Laboratory data

Q: What monoclinic angle β has been measured for Na1.5SmGeSe4.25 (monoclinic)?
A: 103.04 °.

Task: give the experimental result for CaZrTi2O7 (zirconolite).
Answer: monoclinic angle β 100.5 °

Q: What monoclinic angle β has been measured for KAu(NO3)4?
A: 128.6 °.

Task: give the experimental result for CaSiO3 (α, monoclinic S3_3 type).
Answer: monoclinic angle β 95.3 °

Task: give the experimental result for K2Ag2GeS4 (monoclinic).
Answer: monoclinic angle β 112.12 °

Task: give the experimental result for V6O13 (monoclinic).
Answer: monoclinic angle β 100.93 °

Q: What monoclinic angle β has been measured for AgAuCl4?
A: 122.72 °.

Task: give the experimental result for Mn6VSi5O18(OH) (medaite, mineral, some As substituting for V).
Answer: monoclinic angle β 95.4 °

Task: give the experimental result for Ca9Si6O18(OH)6(H2O)2 (metajennite, I-centred monoclinic cell).
Answer: monoclinic angle β 100.09 °

Q: What monoclinic angle β has been measured for MgFe(OH)(SO4)2(H2O)7 (botryogen)?
A: 100.1 °.

Q: What monoclinic angle β has been measured for MgMn4(Fe0.5Al0.5)4Zn4(PO4)8(OH)4(H2O)20 (ferraioloite, 100 K)?
A: 90.93 °.

Q: What monoclinic angle β has been measured for LiDy(PO3)4 (298 K)?
A: 126.02 °.

Q: What monoclinic angle β has been measured for NaAl(SO4)2(H2O)6 (tamarugite)?
A: 95.2 °.

Task: give the experimental result for As4S4 (alacranite (beta, high-temperature form)).
Answer: monoclinic angle β 102.01 °

Task: give the experimental result for ZrO2 (baddeleyite).
Answer: monoclinic angle β 99.4 °

Q: What monoclinic angle β has been measured for Ag3Mn2Pb4Sb7As4S24 (oyonite)?
A: 90.471 °.

Task: give the experimental result for W18O49 (monoclinic).
Answer: monoclinic angle β 115.14 °

Task: give the experimental result for Cu3(CO3)2(OH)2 (azurite).
Answer: monoclinic angle β 92.33 °

Task: give the experimental result for KMgSO4Cl(H2O)2.75 (kainite).
Answer: monoclinic angle β 94.9 °

Task: give the experimental result for Na6Si2Se7 (monoclinic).
Answer: monoclinic angle β 105 °

Task: give the experimental result for MgH(PO4)(H2O)7 (phosphorroesslerite).
Answer: monoclinic angle β 95 °

Q: What monoclinic angle β has been measured for La(OH)2Cl (La(OH)2Cl type, monoclinic)?
A: 113.9 °.

Task: give the experimental result for NdTaO4 (monoclinic).
Answer: monoclinic angle β 96.767 °

Task: give the experimental result for Ag3AsS3 (xanthoconite).
Answer: monoclinic angle β 110 °